Values from experiment

| composition | elastic constant C13 [GPa], lab-measured |
|---|---|
| PbMg0.2367Nb0.4733Ti0.29O3 (constant field, poled crystal) | 104 |
| NH4H2PO4 (tetragonal) | 19.9 |
| Tb (hexagonal, 298 K) | 21.8 |
| H2O (P63/mmc, ice Ih, 257 K) | 5.7 |
| ZnO (P63mc, zincite, 298 K) | 105.1 |
| CaCO3 (R-3c, calcite) | 50.8 |
| CdSe (298 K) | 39.3 |
| Zr (hexagonal, 298 K) | 65.4 |
| TiO2 (P42/mnm, rutile, 298 K) | 146 |
| MgSiO3 (ilmenite) | 70 |
| CaSO4(H2O)2 (gypsum, 298 K) | 28.2 |
| CaMgSi2O6 (diopside) | 81 |